Some typical values of the band gap are 1.95 eV for Cu2I2Se6 and 1.2 eV for chromium(III) iodide.